Laboratory data

formula	magnetic order (measured)
Pr0.8Gd0.2B4 (ferromagnetic at higher temperature)	antiferromagnetic
MnSb2S4 (C2/m, monoclinic, incommensurate helical, proper-screw type)	antiferromagnetic
RbMnF4(H2O) (canted, weak ferromagnetism along b)	antiferromagnetic
Fe0.52Rh0.48 (polycrystal, 4.2 K)	ferromagnetic
Mn2P (P-62m, hexagonal)	antiferromagnetic
TbCoO3 (Pnma)	antiferromagnetic
MnPt (CuAu I type)	antiferromagnetic
LaVO3 (C-type)	antiferromagnetic
FeRh (Pm-3m, CsCl type, low-temperature state, ferromagnetic above first-order transition)	antiferromagnetic
NdCrO3 (orthorhombic perovskite)	antiferromagnetic
Nd2Fe14BH4 (P42/mnm)	ferromagnetic
DyCo2B2	antiferromagnetic